formula	Curie temperature (lab-measured) [K]
ErRh4B4 (on cooling, superconductivity lost)	0.9
Pr2Co11Fe6	1099
La0.60Pb0.40MnO3 (polycrystal)	340.5
GdFe6Co3Ti2 (CeMn6Ni5 type)	450
BaZn2Fe16O27 (W-type hexaferrite)	648
Ba0.75Sr0.25Fe12O19	713
Mn5Ge3	293
Dy (P63/mmc, hcp, transition from helical antiferromagnet)	85